Values from experiment

## LiCl (Cl 3p band)
Experimental results
valence band width: 4 eV